Experimental results

According to lab measurements, Sm0.4Tm0.6S (film) has a unit cell of a = 5.64 Å.
In the laboratory, Bi4Ti3O12 (pseudo-orthorhombic cell, 298 K) shows a unit cell of a = 5.445 Å, b = 5.411 Å, c = 32.843 Å.
According to lab measurements, CaAl2Si7O18(H2O)7 (stilbite) has a unit cell of a = 13.64 Å, b = 18.24 Å, c = 11.27 Å.
In the laboratory, KNO2 (VII, monoclinic, 173 K) shows a unit cell of a = 8.397 Å, b = 4.773 Å, c = 7.644 Å.
In the laboratory, U2N3 (hexagonal) shows a unit cell of a = 3.7 Å, c = 5.8 Å.
According to lab measurements, Au3Y3Sb4 (I-43d, Au3Y3Sb4 type) has a unit cell of a = 9.821 Å.
In the laboratory, Ni2P (P-62m, Ni2P type, annealed at 880 C, multiphase sample) shows a unit cell of a = 5.863 Å.
In the laboratory, Cu2CoGeSe4 (orthorhombic) shows a unit cell of a = 5.598 Å.
In the laboratory, Zn4O(BO2)6 (cubic) shows a unit cell of a = 7.48 Å.
According to lab measurements, Yb4S3(Si2O7) (tetragonal) has a unit cell of a = 11.543 Å, c = 13.322 Å.
According to lab measurements, Fe2O3 (γ, cF56) has a unit cell of a = 8.34 Å.
In the laboratory, Ni10P3Sn5 (Ni10P3Sn5 type, triclinic) shows a unit cell of b = 8.421 Å.
In the laboratory, AlSb (298 K) shows a unit cell of a = 6.136 Å.
According to lab measurements, InOCl (FeOCl type) has a unit cell of a = 4.065 Å, b = 8.08 Å, c = 3.523 Å.
In the laboratory, Te9.5Si17.5 (Fd-3c, related to clathrate type-VII, high-pressure phase, approximate composition) shows a unit cell of a = 21.136 Å.
In the laboratory, CeO2 (Fm-3m, powder, fluorite) shows a unit cell of a = 5.408 Å.
In the laboratory, CrB (TaB type) shows a unit cell of a = 2.969 Å, b = 7.858 Å.
According to lab measurements, HgAl2Se4 (Fd-3m, spinel, metastable high-pressure phase) has a unit cell of a = 10.78 Å.
In the laboratory, Ca3Al2Si3O12 (grossular, synthetic end member) shows a unit cell of a = 11.851 Å.
According to lab measurements, SrTiO3 (Pm-3m, ceramic, cubic perovskite, 298 K) has a unit cell of a = 3.9 Å.
In the laboratory, LuFeZn6O9 (P63/mmc, (1,6)-type) shows a unit cell of a = 3.317 Å, c = 42.96 Å.
In the laboratory, Li0.5Fe2.5O4 (Fd-3m, spinel, 298 K) shows a unit cell of a = 8.29 Å.
In the laboratory, InLaS3 (orthorhombic) shows a unit cell of c = 4.039 Å.
In the laboratory, BaCO3 (witherite) shows a unit cell of a = 5.312 Å, b = 8.903 Å, c = 6.433 Å.
According to lab measurements, Tl3Fe(CN)6 (face-centred cubic) has a unit cell of a = 10.83 Å.
In the laboratory, Se2I4(Sb2F11)2 shows a unit cell of a = 17.915 Å, b = 9.276 Å, c = 8.001 Å.
According to lab measurements, CaBi2Ta2O9 (Aurivillius m=2, 298 K) has a unit cell of a = 5.463 Å, b = 5.429 Å, c = 24.945 Å.
According to lab measurements, CuHgSCl (orthorhombic, 295 K) has a unit cell of a = 9.84 Å, b = 17.751 Å, c = 4.096 Å.
According to lab measurements, KAlP2O7 (monoclinic) has a unit cell of b = 9.654 Å.
In the laboratory, Sr13.72Al12.32Eu0.28Si60.2O4.2N99.4 (monoclinic) shows a unit cell of a = 67.789 Å, b = 9.042 Å, c = 7.469 Å.
In the laboratory, Tl2Pt5S6 shows a unit cell of a = 6.97 Å, b = 6.94 Å, c = 11.09 Å.
In the laboratory, TiN (Fm-3m, film, fcc (kfz), CVD coating on steel) shows a unit cell of a = 4.233 Å.